Measured properties

composition, source, refractive index
"Te (at 4000 nm, along c, 298 K)", experimental, 6.372
"CaF2 (film, at 550 nm, evaporated)", experimental, 1.32
"CaCO3 (R-3c, at 486.1 nm, calcite, relative to air, along c, 298 K)", experimental, 1.4908
"CaAl2Si7O18(H2O)6 (at 589 nm, heulandite)", experimental, 1.498